Experiments find that ErCu2In (Fm-3m, MnCu2Al type) has a unit cell of a = 6.58 Å.

Experiment gives BaMnVF7 (high-pressure polymorph, BaMnGaF7 type) a unit cell of a = 13.8 Å, b = 5.34 Å, c = 14.78 Å.